Values from experiment

composition, source, unit cell
"LiYO2 (powder, monoclinic)", experimental, "a = 6.12 Å, b = 6.18 Å, c = 6.21 Å"
MgZn2 (hexagonal), experimental, c = 8.49 Å
BaBiO2Br, experimental, "a = 4.08 Å, c = 13.23 Å"
"Cs2(AuBr2)(AuCl4) (I4/mmm, powder, tetragonal distorted perovskite)", experimental, "a = 7.539 Å, c = 11.028 Å"
"Ba8Ag5Ge41 (clathrate type I, 298 K)", experimental, a = 10.839 Å
"Co(NH3)4(H2P3O10)(H2O) (α,γ-bidentate isomer)", experimental, "a = 7.234 Å, b = 14.106 Å, c = 12.113 Å"
La1.6Sr0.4CaCu2O6 (polycrystal), experimental, "a = 3.825 Å, c = 19.428 Å"
"ZrSiO4 (I41/amd, powder, zircon, synthetic, undoped)", experimental, "a = 6.604 Å, c = 5.979 Å"
Na0.6VSe2 (type I), experimental, "a = 3.482 Å, c = 22.21 Å"
"LaBe13 (Fm-3c, NaZn13 type)", experimental, a = 10.45 Å
CoAsS (F1 type (cubic)), experimental, a = 5.55 Å
Co2Si2O6 (orthopyroxene), experimental, "a = 18.296 Å, b = 8.923 Å, c = 5.204 Å"
"PrRu3B2 (P6/mmm, hexagonal CeCo3B2 type)", experimental, a = 5.532 Å
ErCr3S6 (orthorhombic), experimental, b = 10.88 Å
"Fe25(PO4)14(OH)24 (P43212, lipscombite)", experimental, "a = 14.961 Å, c = 12.74 Å"
YS2, experimental, c = 7.89 Å
"MnP (MnP type, Pbnm setting)", experimental, "a = 5.905 Å, b = 5.249 Å, c = 3.161 Å"
Ti3Se4 (Cr3Se4 type), experimental, a = 6.4 Å
"HgIn2Te4 (I-4, defect chalcopyrite, structure assignment uncertain, 298 K)", experimental, "a = 6.186 Å, c = 12.37 Å"
"SrTi0.95Fe0.05O3 (film, perovskite, strained sol-gel polycrystalline film on LaNiO3/Si(100), nominal composition, 298 K)", experimental, a = 3.86 Å
"TlLuS2 (monoclinic, unique axis c)", experimental, "a = 6.9 Å, b = 15.94 Å, c = 3.98 Å"
"YMn1.5Ni3.5 (F-43m, AuBe5 type)", experimental, a = 7.025 Å
Li2FePO4F (orthorhombic Pbcn), experimental, "a = 5.055 Å, b = 13.561 Å, c = 11.053 Å"
"LiTaO3 (film, epitaxial on LiNbO3 (006))", experimental, c = 13.78 Å